SiC (α, 298 K) | experimental | elastic constant C66 204 GPa
TeO2 (paratellurite) | experimental | elastic constant C66 66.3 GPa
Ba2NaNb5O15 (constant electric field) | experimental | elastic constant C66 76 GPa
Fe2SiO4 (fayalite (olivine), 298 K) | experimental | elastic constant C66 57 GPa
CaSO4(H2O)2 (gypsum, 298 K) | experimental | elastic constant C66 11 GPa
Si3N4 (β) | experimental | elastic constant C66 119 GPa
Li2GeO3 (orthorhombic, 293 K) | experimental | elastic constant C66 36 GPa
Co (P63/mmc, hcp, 373 K) | experimental | elastic constant C66 68.6 GPa
La3Ga5SiO14 (langasite) | experimental | elastic constant C66 42.3 GPa
Al2O3 (R-3c, sapphire) | experimental | elastic constant C66 168 GPa
CaCO3 (aragonite, 298 K) | experimental | elastic constant C66 42.7 GPa
SbSI (paraelectric phase I, listed as constant-D stiffness, paraelectric phase, 295 K) | experimental | elastic constant C66 6 GPa